{"formula": "TaAl3 (I4/mmm, TiAl3 type (DO22))", "source": "lab-measured", "unit cell": "a = 3.85 Å"}
{"formula": "Pb1.46Bi8.36S14 (V-1, pavonite homologue N=2)", "source": "lab-measured", "unit cell": "a = 13.25 Å, b = 4.03 Å, c = 12.04 Å"}
{"formula": "Fe3C (cementite, orthorhombic)", "source": "lab-measured", "unit cell": "a = 4.525 Å, b = 5.088 Å, c = 6.74 Å"}
{"formula": "MnCl2 (R-3m, CdCl2 type)", "source": "lab-measured", "unit cell": "a = 3.679 Å, c = 17.47 Å"}